When Pb (at 488 nm) is measured, the refractive index is 1.7.
Researchers measured KFe(SO4)2(H2O) (at 589 nm, krausite, single listed value) and found that its refractive index is 1.6.